Measured properties

compound, source, heat capacity [cal/(mol K)]
Ag2CO3 (298 K), lab-measured, 26.677
"BeSO4 (α, 298 K)", lab-measured, 20.84
Be (298 K), lab-measured, 3.928
"TlF (α, 298 K)", lab-measured, 13
"As (α, grey, 298 K)", lab-measured, 5.9
BeS (298 K), lab-measured, 7.961
"Hg(CN)2 (mean over range, 285 to 319 K)", lab-measured, 25.3
"MnSiO3 (rhodonite, 298 K)", lab-measured, 20.647
Sr (298.15 K), lab-measured, 6.393
Li2CO3 (298 K), lab-measured, 23.69
ZnCO3 (298 K), lab-measured, 19.5
Ca3Al2O6 (298 K), lab-measured, 50.16
GdI3 (298 K), lab-measured, 23.702
"Si (mean between 0 and 100 C, 273 to 373 K)", lab-measured, 4.71
Sc (298 K), lab-measured, 6.01
"LiNbO3 (R3c, 300 K)", lab-measured, 22.9